By experiment, one obtains for Ti3Ge0.5Si0.5C2 (Si-Ge interdiffusion coefficient at Matano composition, for Si-Ge, 1473 to 1773 K) a diffusion prefactor D0 of 3000 cm²/s. Measurements on Cr0.51Fe0.49 (for Cr, 1223 to 1523 K) yield a diffusion prefactor D0 of 40 cm²/s. By experiment, one obtains for NiO (for Ni, 1573 to 1973 K) a diffusion prefactor D0 of 0.000801 cm²/s. Measurements on GaSb (for In, 673 to 923 K) yield a diffusion prefactor D0 of 1.2e-07 cm²/s. Measurements on Cr0.143Ni0.857 (polycrystal, for Ni, 1223 to 1473 K) yield a diffusion prefactor D0 of 2.31 cm²/s. Measurements on SiO2 (amorphous, 30Si tracer, for Si, 1373 to 1673 K) yield a diffusion prefactor D0 of 328 cm²/s. By experiment, one obtains for Al (for H) a diffusion prefactor D0 of 0.11 cm²/s. By experiment, one obtains for Ti (α, for H, 773 to 1097 K) a diffusion prefactor D0 of 0.018 cm²/s. Measurements on H2O (P63/mmc, ice Ih, for O) yield a diffusion prefactor D0 of 15 cm²/s. Measurements on InAs (for Sn, 873 to 1173 K) yield a diffusion prefactor D0 of 1.49e-06 cm²/s. Measurements on Au0.5Zn0.5 (β′ (ordered), for Zn, 701 to 923 K) yield a diffusion prefactor D0 of 1.93 cm²/s. By experiment, one obtains for Sn (tetragonal, for Ag, in the basal plane) a diffusion prefactor D0 of 0.18 cm²/s.